## PbTe (direct)
Lab-measured results
band gap: 0.31 eV

## Bi2S3 (film)
Lab-measured results
band gap: 1.7 eV

## Cs2ZnGe3S8
Lab-measured results
band gap: 3.32 eV

## Ga2O3 (C2/m, β, approximate value)
Lab-measured results
band gap: 4.85 eV

## KLaZr0.3Ti0.7O4 (powder)
Lab-measured results
band gap: 3.91 eV

## VO2 (monoclinic, semiconducting phase, approximate value)
Lab-measured results
band gap: 0.6 eV

## ZnTe (light absorber layer in ZnO/ZnTe/CdTe photocathode)
Lab-measured results
band gap: 2.14 eV

## Si (low temperature)
Lab-measured results
band gap: 1.17 eV

## Cs3Sb (cubic, direct)
Lab-measured results
band gap: 1.6 eV

## SrGeOS2 (orthorhombic)
Lab-measured results
band gap: 4.36 eV

## CdTe (bulk, listed as optical band gap)
Lab-measured results
band gap: 1.5 eV

## ZnS (film, polycrystalline, chemical bath deposited, 0.20 M precursors)
Lab-measured results
band gap: 3.38 eV

## Si (0 K)
Lab-measured results
band gap: 1.17 eV

## LiI
Lab-measured results
band gap: 6.1 eV

## (HfO2)0.282(Al2O3)0.718 (film, XPS)
Lab-measured results
band gap: 6.62 eV

## AgGaS2
Lab-measured results
band gap: 2.7 eV